Task: give the experimental result for InP (F-43m, at 1208 nm, zincblende, r41, clamped).
Answer: Pockels coefficient -1.54 pm/V

Q: What Pockels coefficient has been measured for KH2PO4 (at 556 nm, r63, 295 K)?
A: -10.15 pm/V.

Q: What Pockels coefficient has been measured for LiNbO3 (at 633 nm, r222 (r22), unclamped, absolute value, congruent doped with 1.7 mol% In, 298 K)?
A: 4.6 pm/V.

Q: What Pockels coefficient has been measured for RbTiOPO4 (at 633 nm, r33)?
A: 39.6 pm/V.

Q: What Pockels coefficient has been measured for LiIO3 (at 633 nm, r33, clamped)?
A: 6.4 pm/V.

Q: What Pockels coefficient has been measured for KH2PO4 (at 630 nm, r41, unclamped, 298 K)?
A: 8.6 pm/V.

Task: give the experimental result for LiNbO3 (at 633 nm, r222 (r22), unclamped, absolute value, congruent doped with 0.12 mol% In, 298 K).
Answer: Pockels coefficient 6.4 pm/V

Task: give the experimental result for Ba2NaNb5O15 (at 633 nm, r33, unclamped (low frequency)).
Answer: Pockels coefficient 48 pm/V

Task: give the experimental result for NaNO2 (at 546 nm, r42).
Answer: Pockels coefficient -3 pm/V

Task: give the experimental result for (NH4)H2PO4 (at 546 nm, r41, unclamped).
Answer: Pockels coefficient 23.76 pm/V

Task: give the experimental result for GaAs (at 10600 nm, r41 = r52 = r63).
Answer: Pockels coefficient 1.6 pm/V

Task: give the experimental result for KH2PO4 (at 200 nm, r63, unclamped, 283 K).
Answer: Pockels coefficient -10.7 pm/V

Task: give the experimental result for LiNbO3 (at 633 nm, r33, clamped and unclamped equal, absolute value, congruent, 2 mol% ZrO2).
Answer: Pockels coefficient 23.5 pm/V

Task: give the experimental result for LiNbO3 (r42 = r51).
Answer: Pockels coefficient 28 pm/V

Task: give the experimental result for CdS (P63mc, at 1150 nm, wurtzite, effective rc, unclamped).
Answer: Pockels coefficient 6.2 pm/V

Task: give the experimental result for Bi12GeO20 (at 633 nm, r41, unclamped).
Answer: Pockels coefficient 3.22 pm/V

Task: give the experimental result for Ag3AsS3 (R3c, at 632.8 nm, proustite, r22, unclamped).
Answer: Pockels coefficient 3.21 pm/V

Task: give the experimental result for GaPO4 (at 632.8 nm, low-temperature form, point group 32, r41, clamped, right-handed crystal, IEEE 176-1987 sign, 298 K).
Answer: Pockels coefficient -0.05 pm/V

Task: give the experimental result for LiTaO3 (r13, clamped, 298 K).
Answer: Pockels coefficient 7 pm/V

Task: give the experimental result for CdS (at 1150 nm, hexagonal (6mm), r51).
Answer: Pockels coefficient 2 pm/V

Q: What Pockels coefficient has been measured for KNbO3 (at 633 nm, orthorhombic perovskite, r42, clamped, 295 K)?
A: 360 pm/V.

Task: give the experimental result for Ba2NaNb5O15 (point group mm2, r42, unclamped).
Answer: Pockels coefficient 92 pm/V

Q: What Pockels coefficient has been measured for KNbO3 (orthorhombic, r42)?
A: 380 pm/V.

Q: What Pockels coefficient has been measured for SiO2 (at 633 nm, quartz, r41, 298 K)?
A: 0.2 pm/V.